Reported measurements

[lab-measured] KMg3AlSi3O10F2 (at 589 nm, phlogopite, synthetic F end member, least principal value): refractive index = 1.522
[lab-measured] CdF2 (Fm-3m, at 589 nm, fluorite): refractive index = 1.576
[lab-measured] Pr(NO3)3(H2O)6 (at 589 nm, middle principal value): refractive index = 1.498
[lab-measured] SiC (P63mc, at 620 nm, 6H, along c, 293 K): refractive index = 2.68
[lab-measured] Ca5Mn(Si3O9)2 (P-1, at 589 nm, dalnegorskite, natural sample, some Fe on Mn site, least principal value): refractive index = 1.64
[lab-measured] Ge (at 633 nm): refractive index = 5.58
[lab-measured] SiO2 (amorphous, film, photo-CVD film grown at 200 C): refractive index = 1.47
[lab-measured] Na0.30Ca0.70Al1.70Si2.30O8 (at 589 nm, bytownite (plagioclase), natural mineral, minor K and Fe, least principal value): refractive index = 1.565